Experimental results

By experiment, one obtains for Zn3Rb2(P2O7)2 a unit cell of a = 13.22 Å, b = 7.224 Å, c = 7.196 Å.
Measurements on Tl0.5Bi0.5Sr2CuO5 yield a unit cell of a = 3.753 Å, c = 9.028 Å.
By experiment, one obtains for CdEr4S7 (monoclinic) a unit cell of a = 12.58 Å, b = 3.8 Å, c = 11.34 Å.
Measurements on Bi2Se3 (polycrystal, monoclinic P2_1/m, metastable (quenched from 7.7 GPa)) yield a unit cell of a = 12.25 Å, b = 4.106 Å, c = 11.49 Å.
By experiment, one obtains for Pb4FeSb6S14 (jamesonite) a unit cell of b = 18.98 Å, c = 4.03 Å.
Measurements on MnB2 (P6/mmm, C32) yield a unit cell of c = 3.035 Å.
Measurements on Pt8In2P (tetragonal) yield a unit cell of a = 3.95 Å, c = 11.02 Å.
By experiment, one obtains for Pb1.2Mo6Se8 (rhombohedral Chevrel phase) a unit cell of a = 9.533 Å, c = 11.936 Å.
Measurements on CoGe (mC16) yield a unit cell of a = 11.65 Å, b = 3.81 Å, c = 4.95 Å.
By experiment, one obtains for CuLaSe2 (monoclinic, P2_1/b setting, c unique) a unit cell of a = 6.73 Å, b = 7.18 Å, c = 7.53 Å.
By experiment, one obtains for KMnO4 (BaSO4 type) a unit cell of a = 9.1 Å, b = 5.73 Å, c = 7.39 Å.
Measurements on ScPO4 (I41/amd, zircon) yield a unit cell of a = 6.574 Å, c = 5.791 Å.
Measurements on AgMgF3 (Pm-3m, cubic perovskite) yield a unit cell of a = 3.918 Å.
By experiment, one obtains for Ca3(PO4)2 (R-3m, polycrystal, γ (tuite), natural mineral from meteorite) a unit cell of a = 5.258 Å, c = 18.727 Å.
By experiment, one obtains for Ni52Mn24.4Ga23.6 (cubic austenite, above martensitic transition) a unit cell of a = 5.76 Å.
Measurements on SiO2 (coesite) yield a unit cell of a = 7.14 Å, b = 12.37 Å, c = 7.17 Å.